Laboratory data

## Ge (electronically intrinsic, for As, 913 to 1193 K)
Measured results
diffusion prefactor D0: 32 cm²/s